Task: give the experimental result for InP (sphalerite, for In-P).
Answer: bond length 2.55 Å

Task: give the experimental result for V2O3 (R-3c, corundum, metallic phase, for V-V).
Answer: bond length 2.697 Å

Task: give the experimental result for Ni(NH3)4(NCS)2 (mean metal-ammonia distance, for Ni-N).
Answer: bond length 2.15 Å

Q: What bond length has been measured for FeP2 (Pnnm, marcasite/loellingite type, two of the six cation-anion bonds, for Fe-P, 298 K)?
A: 2.248 Å.

Q: What bond length has been measured for ZnFe2O4 (for Zn-O)?
A: 1.97 Å.

Task: give the experimental result for YBa2Cu3O6.91 (Pmmm, orthorhombic, Cu(1)-O(4), along chain, O site partially occupied, for Cu-O).
Answer: bond length 1.94 Å

Q: What bond length has been measured for PdP2 (PdP2 type, mC12, shorter of two P-P bonds, for P-P)?
A: 2.2 Å.

Task: give the experimental result for CdTe (F-43m, powder, zincblende, for Cd-Te).
Answer: bond length 2.8 Å